Values from experiment

MnO (Fm-3m, rock salt, Hill average from single-crystal constants, 296 K) by measurement -> longitudinal speed of sound 6.669 km/s
C (Fd-3m, diamond, along [111]) by measurement -> longitudinal speed of sound 18.6 km/s
KCl (Fm-3m, rock salt, Hill average of single-crystal elastic constants, 297 K) by measurement -> longitudinal speed of sound 3.928 km/s
CaCO3 (R-3c, calcite, average for zero-porosity isotropic aggregate) by measurement -> longitudinal speed of sound 6.53 km/s
Na0.91Ca0.09Al1.09Si2.91O8 (plagioclase, along [100]) by measurement -> longitudinal speed of sound 5.42 km/s
MgO(Al2O3)3.5 (spinel, along [111], 293 K) by measurement -> longitudinal speed of sound 10.68 km/s
Fe (polycrystal, Armco iron, commercial purity) by measurement -> longitudinal speed of sound 6 km/s
Al2SiO4F2 (topaz, along theta=90 deg, phi=56.25 deg) by measurement -> longitudinal speed of sound 10.1 km/s
H2O (ice) by measurement -> longitudinal speed of sound 3.99 km/s
NaF (along [111]) by measurement -> longitudinal speed of sound 5.45 km/s
YB61.75 (Fm-3c, at 60 MHz, along [111]) by measurement -> longitudinal speed of sound 11.8 km/s
Pb by measurement -> longitudinal speed of sound 2.13 km/s
CaCO3 (298 K) by measurement -> longitudinal speed of sound 6.57 km/s
Tl3AsS4 (along [001]) by measurement -> longitudinal speed of sound 2.5 km/s
SiO2 (amorphous, hypersonic, at 19.3 GHz, 296 K) by measurement -> longitudinal speed of sound 5.92 km/s
Zr0.92Y0.16O2.08 (Fm-3m, fluorite, Hill average of single-crystal elastic constants, 298 K) by measurement -> longitudinal speed of sound 7.414 km/s
Th (cubic, 0 K) by measurement -> longitudinal speed of sound 2.862 km/s
H2 (polycrystal, solid, 4.2 K) by measurement -> longitudinal speed of sound 2.19 km/s
TiB2 (ceramic, elastic shock wave velocity) by measurement -> longitudinal speed of sound 11.3 km/s
SrF2 (Fm-3m, fluorite, Hill average of single-crystal constants, 298 K) by measurement -> longitudinal speed of sound 5.249 km/s
Mg2SiO4 (olivine) by measurement -> longitudinal speed of sound 8.59 km/s
Mg2SiO4 (Fd-3m, ringwoodite, isotropic aggregate, 298 K) by measurement -> longitudinal speed of sound 9.86 km/s
Li (along [110], 298 K) by measurement -> longitudinal speed of sound 6.67 km/s
InP by measurement -> longitudinal speed of sound 4.99 km/s